The energy gap is 2.8 eV for YIG and 0.72 eV for Cu3YTe3.